Values from experiment

formula, source, bond length [Å]
"K2Pb2O3 (I213, cubic, for Pb-O)", measured, 2.18
"CaFeSi2O6 (C2/c, hedenbergite, mean over six M1-O distances, synthetic, for Fe-O)", measured, 2.13
"AlP (for Al-P, 300 K)", measured, 2.37
"HgTe (F-43m, zincblende, from lattice constant, for Hg-Te, 298 K)", measured, 2.798